Laboratory data

- CdSe (P63mc, wurtzite, A exciton): exciton binding energy (measured) 0.0157 eV
- CdSe (P63mc, wurtzite, B exciton, low temperature): exciton binding energy (measured) 0.0167 eV
- KBr (Frenkel exciton, gap minus lowest exciton energy): exciton binding energy (measured) 0.7 eV
- Ar (fcc, Wannier series Rydberg from n>1 states; n=1 exciton deviates): exciton binding energy (measured) 2.36 eV